Laboratory data

composition & method & density [g/cm³] \\
\hline
B2O3 (amorphous, vitreous, well annealed, 298 K) & experiment & 1.81 \\